Laboratory data

Q: What unit cell has been measured for Li0.4Mg1.55Ti1.05O3.7F0.3 (Fd-3m, spinel)?
A: a = 8.41 Å.

Task: give the experimental result for CaAl2Si4O12(H2O)4 (laumontite, monoclinic, unique axis c, gamma 112 deg).
Answer: unit cell a = 7.6 Å, b = 14.8 Å, c = 13.1 Å

Task: give the experimental result for WSi2 (C11, tetragonal).
Answer: unit cell a = 3.21 Å, c = 7.83 Å

Task: give the experimental result for Y0.5Pr1.5PbSi2S8 (trigonal).
Answer: unit cell a = 8.94 Å, c = 26.5 Å

Task: give the experimental result for Mg2Nd8(SiO4)6O2 (P63/m, apatite).
Answer: unit cell a = 9.45 Å, c = 6.86 Å

Task: give the experimental result for NdOs4B4 (P42/n, NdCo4B4 type).
Answer: unit cell a = 7.55 Å, c = 4 Å

Q: What unit cell has been measured for TiN (bulk, stoichiometric)?
A: a = 4.24 Å.

Q: What unit cell has been measured for Gd2Cl3?
A: a = 15.24 Å, b = 3.9 Å, c = 10.18 Å.

Q: What unit cell has been measured for NaCa2Fe5Si6Al2O22(OH)2 (hastingsite)?
A: a = 9.98 Å, b = 18.15 Å, c = 5.33 Å.

Task: give the experimental result for MgSiO3 (bridgmanite (orthorhombic perovskite, Pbnm)).
Answer: unit cell c = 6.91 Å

Q: What unit cell has been measured for BeK4As2 (R-3m)?
A: a = 5.68 Å, c = 25.8 Å.

Task: give the experimental result for Na2In2SiS6 (monoclinic).
Answer: unit cell c = 12.16 Å